Some typical values of the bandgap are 0 eV for BaHg and 6.2 eV for BaB₂O₄.